Values from experiment

By experiment, one obtains for Al2S3 a melting point of 1099 °C.